Values from experiment

compound & method & bond length [Å] \\
\hline
FeZrF6 (cubic, average Zr-F, six-coordinate Zr, for Zr-F) & experiment & 1.991 \\
As2Te3 (3-coordinate As site, for As-Te) & experiment & 2.74 \\
Kr (Fm-3m, fcc, for Kr-Kr, 77.3 K) & experiment & 4.06 \\
Zn (hcp, 6 nearest neighbours, for Zn-Zn) & experiment & 2.65 \\
Cs6Mo24S26 (R-3, within Mo(4) triangle, for Mo-Mo) & experiment & 2.659 \\
Rb5I(I3)(BiI6)(H2O)2 (R-3m, for Bi-I) & experiment & 3.07 \\
Ni (P63/mmc, α, hcp, for Ni-Ni) & experiment & 2.49 \\